Experiment gives Cs (Im-3m, bcc, 300 K) a resistivity of 22 μΩ cm. Experiment gives Co (P63/mmc, hcp, 298 K) a resistivity of 6.3 μΩ cm. Experiments find that Ti (298 K) has a resistivity of 47 μΩ cm. Experiments find that Ce (298 K) has a resistivity of 81 μΩ cm. Experiment gives WSi2 (film, approximate, cosputtered, sintered at 1000 C) a resistivity of 70 μΩ cm. Experiments find that Ga (orthorhombic, principal component rho11, 298 K) has a resistivity of 54 μΩ cm. Experiment gives Sb (300 K) a resistivity of 38 μΩ cm. Experiments find that Sb (electrical conductivity, 293 K) has a resistivity of 39 μΩ cm. Experiments find that MoSi2 (film, approximate; cosputtered alloy, sintered at 1000 C) has a resistivity of 100 μΩ cm. Experiments find that Ag (average value) has a resistivity of 1.6 μΩ cm. Experiments find that Ca12Al14O33 (electron-doped metallic electride C12A7:e-, maximum conductivity, 298 K) has a resistivity of 667 μΩ cm. Experiment gives Pt (100 K) a resistivity of 2.8 μΩ cm. Experiments find that U (293 K) has a resistivity of 25 μΩ cm. Experiment gives Re (hexagonal, 298 K) a resistivity of 19 μΩ cm. Experiments find that Al (fcc, ideal (bulk) value) has a resistivity of 2.7 μΩ cm. Experiments find that Al2Mg3 (298 K) has a resistivity of 92 μΩ cm. Experiments find that Cd (hexagonal, 293 K) has a resistivity of 7.7 μΩ cm. Experiment gives Ag0.798Pd0.202 (300 K) a resistivity of 10 μΩ cm. Experiment gives Pd (1200 K) a resistivity of 37 μΩ cm. Experiments find that Pd (293 K) has a resistivity of 11 μΩ cm. Experiment gives Bi (R-3m, along c, 300 K) a resistivity of 135 μΩ cm. Experiment gives Ni0.9Mn0.1 (solid solution, 10 at.% solute, 273 K) a resistivity of 28 μΩ cm. Experiment gives Cu (conductivity, pure material, 273 K) a resistivity of 1.5 μΩ cm. Experiments find that Sn (tetragonal, 273 K) has a resistivity of 11 μΩ cm. Experiments find that TiSi2 (high-purity bulk) has a resistivity of 13 μΩ cm. Experiment gives Au (film, electrodeposited, lowest reported) a resistivity of 2.1 μΩ cm. Experiment gives W (commercially pure, 293 K) a resistivity of 5.4 μΩ cm. Experiment gives Ti3GeC2 (300 K) a resistivity of 28 μΩ cm. Experiments find that Au0.028Ag0.972 (300 K) has a resistivity of 2.7 μΩ cm. Experiment gives LaB6 (300 K) a resistivity of 15 μΩ cm. Experiments find that CoSi2 (film, sputtered Co on crystalline Si, rapid thermal anneal in N2, 298 K) has a resistivity of 16 μΩ cm. Experiment gives MoSi2 (tetragonal) a resistivity of 22 μΩ cm.